## Ca5Si6O22H10 (tobermorite, pseudo-orthorhombic cell, Z = 4)
Experimental results
unit cell: a = 11.3 Å, b = 7.33 Å

## KMo2P3O13 (α)
Experimental results
unit cell: a = 10.743 Å, b = 14.084 Å, c = 8.852 Å

## CuFe2O4 (I41/amd)
Experimental results
unit cell: c = 8.72 Å

## Fe11Si5 (Pm-3, Fe11Si5 type)
Experimental results
unit cell: a = 5.629 Å

## Pu (α, monoclinic, 293 K)
Experimental results
unit cell: a = 6.182 Å, b = 4.826 Å, c = 10.956 Å

## Gd3B3N6 (rhombohedral)
Experimental results
unit cell: a = 11.932 Å, c = 6.736 Å

## CuSiF6(H2O)6 (R-3, trigonal)
Experimental results
unit cell: a = 9.15 Å, c = 9.87 Å

## AgI (Im-3m, B23 cubic, high-temperature phase above 148 C)
Experimental results
unit cell: a = 5.048 Å

## Si0.255V0.697Re0.048 (Pm-3n, A15)
Experimental results
unit cell: a = 4.727 Å

## HfO2 (monoclinic, at 1640-1920 °C, 1913 to 2193 K)
Experimental results
unit cell: a = 5.21 Å, b = 5.15 Å, c = 5.43 Å

## Ba2Ca(B3O6)2
Experimental results
unit cell: a = 7.17 Å, c = 17.68 Å

## Cu2CdSiS4 (orthorhombic, low-temperature modification)
Experimental results
unit cell: a = 7.614 Å